{"formula": "CaSe (Fm-3m, rock-salt)", "source": "measured", "electronic permittivity": 5.04}
{"formula": "VO2 (semiconducting (low-temperature), perpendicular to c axis of the rutile cell, in the basal plane, 298 K)", "source": "measured", "electronic permittivity": 9.7}
{"formula": "LiBr (square of refractive index)", "source": "measured", "electronic permittivity": 3.22}
{"formula": "Ga0.7In0.3Sb (polycrystal, 300 K)", "source": "measured", "electronic permittivity": 16}